## Pb(Zr0.4Ti0.6)O3 (film, at zero field, epitaxial film with some a-domains, along c)
Measured results
static permittivity: 170

## Li2Zn3Ti4O12 (ceramic, cubic, at microwave frequency)
Measured results
static permittivity: 20.6

## Al2O3 (ceramic, 99% Al2O3 ceramic, at MHz frequency)
Measured results
static permittivity: 9.35

## Ba0.75Sr0.25TiO3 (film, 80 nm thick film, Pt electrodes)
Measured results
static permittivity: 320

## CaCO3 (aragonite, at 400 MHz, along b)
Measured results
static permittivity: 7.68

## BeO (ceramic, at 10 GHz, density 2.85 g/cm3)
Measured results
static permittivity: 6.7

## C (Fd-3m, diamond, synthetic diamond, 45 MHz to 20 GHz)
Measured results
static permittivity: 5.6

## Pb0.5Ca0.5Fe0.5Ta0.5O3 (ceramic, cubic perovskite, microwave frequency, 3.8% porosity, uncorrected, sintered at 1250 C)
Measured results
static permittivity: 83.9

## ZnS (P63mc, wurtzite)
Measured results
static permittivity: 8.1

## KH2PO4 (at 100 kHz, along c, 298 K)
Measured results
static permittivity: 20.1

## Na0.4606Bi0.4606Ba0.0588Sr0.02TiO3 (ceramic, perovskite, at 1 kHz)
Measured results
static permittivity: 2018

## BaTiO3 (constant strain (clamped), along a)
Measured results
static permittivity: 1970

## NH4H2PO4 (low frequency (audio or lower), along c)
Measured results
static permittivity: 15

## TiO2 (film, sputtered)
Measured results
static permittivity: 41

## SiO2 (quartz, 293 K)
Measured results
static permittivity: 4.49

## CaSO4(H2O)2 (tensor component eps22, 298 K)
Measured results
static permittivity: 5.24

## Al2O3 (R-3c, ceramic, α, approximate)
Measured results
static permittivity: 9.5

## KH2PO4 (along c)
Measured results
static permittivity: 22

## NaF (Fm-3m, NaCl structure, at 1 kHz, 300 K)
Measured results
static permittivity: 5.0719

## Bi2ZnB2O7 (Pba2, orthorhombic, component eps11, constant stress, 298 K)
Measured results
static permittivity: 36.8

## Li2SO4(H2O) (monoclinic, constant stress, physical axis 1, along X1)
Measured results
static permittivity: 5.6

## SrTiO3 (film, at 1 MHz, zero bias, strained 8 nm film on CeO2-buffered sapphire, approximate, 300 K)
Measured results
static permittivity: 790

## I (orthorhombic, along a, 298 K)
Measured results
static permittivity: 6

## Ca0.5La0.5Zn0.25Ti0.75O3 (ceramic, perovskite, at microwave frequency)
Measured results
static permittivity: 50